Reported measurements

TmI3 (298 K) | measured | formation enthalpy -602 kJ/mol